Values from experiment

LiTaS2 | experimental | unit cell a = 3.34 Å
(NH4)2In2Ge2Se8 (monoclinic) | experimental | unit cell a = 7.64 Å, b = 12.47 Å, c = 18.22 Å
CaF2 (cF12) | experimental | unit cell a = 5.46 Å
Nd1.845Ce0.155CuO4.01 (ceramic, annealed 30 h in argon, weak impurity peaks) | experimental | unit cell a = 3.95 Å, c = 12.08 Å
CrS (room-temperature form, NiAs type) | experimental | unit cell a = 3.46 Å
ErFe10Si2 (I4/mmm, ThMn12 type) | experimental | unit cell a = 8.39 Å, c = 4.74 Å
Na3Li3V2F12 (Ia-3d, powder, garnet) | experimental | unit cell a = 12.41 Å
Pb(NS)2 (orthorhombic) | experimental | unit cell a = 4.38 Å, b = 7.65 Å, c = 12.27 Å
NaCl | experimental | unit cell a = 5.65 Å
Cs2Ce(SO4)3(H2O) (monoclinic) | experimental | unit cell a = 9.68 Å, b = 16.9 Å, c = 8.42 Å
SrRh2Ge2 (I4/mmm, powder, ThCr2Si2 type) | experimental | unit cell a = 4.19 Å, c = 10.72 Å
Cu2SiS3 (hexagonal (wurtzite), high-temperature modification) | experimental | unit cell a = 3.68 Å
TiTe3O8 (Ia-3, winstanleyite) | experimental | unit cell a = 10.96 Å
K3PdH3 (Pm-3m, powder, high-temperature phase, 503 K) | experimental | unit cell a = 5.41 Å
CdTe (hexagonal) | experimental | unit cell a = 4.57 Å, c = 7.47 Å
H2Se | experimental | unit cell a = 6.06 Å